Values from experiment

By experiment, one obtains for Si (self-diffusion, inferred from nickel acceptor annealing via dissociative mechanism, for Si) an activation energy of diffusion of 4.5 eV.
Measurements on Pb (interstitial, for Au) yield an activation energy of diffusion of 0.4 eV.
Measurements on Cu (for Cu, 958 to 1335 K) yield an activation energy of diffusion of 2.0442 eV.
Measurements on GaSb (component I of two, for Fe, 773 to 923 K) yield an activation energy of diffusion of 1.9 eV.
By experiment, one obtains for Pd (best fit to data of many authors, alpha phase, low H concentration, for H) an activation energy of diffusion of 0.23 eV.
By experiment, one obtains for Cu (Fm-3m, fcc, self-diffusion, for Cu) an activation energy of diffusion of 2 eV.
Measurements on Sn (I41/amd, white tin (tetragonal), for Sn, in the basal plane) yield an activation energy of diffusion of 1.085 eV.
Measurements on Ge (electronically intrinsic, for In, 823 to 1173 K) yield an activation energy of diffusion of 3.51 eV.